compound	unit cell (lab-measured)
HgIn2Te4 (defect chalcopyrite, structure assignment marked uncertain, 298 K)	a = 6.186 Å, c = 12.37 Å
Zn8P12N24Te2 (cubic)	a = 8.296 Å
Nd7O6(BO3)(PO4)2 (monoclinic)	b = 17.591 Å
Pr40O72	a = 6.73 Å, b = 19.39 Å, c = 12.79 Å
Nd0.33TaO3 (tetragonal perovskite)	a = 3.91 Å, c = 7.77 Å
MnSO4 (powder, α)	c = 6.847 Å
MnCrO3 (triclinically distorted ilmenite type, triclinic cell, high-pressure synthesis)	a = 5.113 Å, b = 5.385 Å, c = 4.991 Å
Bi2Te3 (R-3m, tellurobismuthite)	a = 4.385 Å, c = 30.483 Å
UAlFe (P-62m, Fe2P type)	c = 3.981 Å
TiN (film, coating on WC-Co hard alloy, stoichiometry not measured, 298 K)	a = 4.226 Å
KTaO3 (perovskite, cubic perovskite cell)	a = 3.99 Å
RbMg2C60 (fcc, nominal composition, RbCl by-product present)	a = 14.425 Å
KCeP4O12 (α)	a = 7.33 Å, b = 8.47 Å, c = 8.05 Å
TiN	a = 4.242 Å
Tl2Ba2CuO6 (tetragonal, 2201)	a = 3.83 Å, c = 23.24 Å
YbInAu2 (Fm-3m, Heusler type, cubic cell doubled relative to CsCl cell, 298 K)	a = 6.86 Å
UP0.70Se0.30	a = 5.633 Å
La2SrCu2O6 (Sr3Ti2O7 type, tetragonal, quenched in air)	a = 3.865 Å, c = 19.887 Å
BaSnO3 (perovskite type)	a = 4.117 Å
Na (Fm-3m, fcc, induced by plastic deformation at -253 C, 78 K)	a = 5.339 Å
Ho5Ir4Si10 (P4/mbm, Sc5Co4Si10 type)	a = 12.554 Å, c = 4.215 Å
Am(IO3)3 (α)	a = 7.243 Å, b = 8.538 Å, c = 13.513 Å
Ta2Sn2O7 (Fd-3m, pyrochlore)	a = 10.48 Å
BaB12H12(H2O)6	a = 11.88 Å, b = 9.185 Å, c = 14.02 Å
KAl2(AlSi3O10)(OH)2 (muscovite)	a = 5.19 Å, b = 9 Å, c = 20.1 Å
TmRu3B2 (P6/mmm, hexagonal CeCo3B2 type)	c = 3.012 Å
PbTaS2 (hexagonal)	c = 17.5 Å
HgS (α (cinnabar))	a = 4.149 Å
Mo5Si3 (T1 tetragonal)	a = 9.642 Å, c = 4.905 Å
LaNi9Mg2 (R-3m, PuNi3 type)	c = 23.98 Å
Ni3C (hexagonal)	a = 2.628 Å, c = 4.306 Å
CaSi (orthorhombic)	a = 3.91 Å, b = 4.59 Å, c = 10.8 Å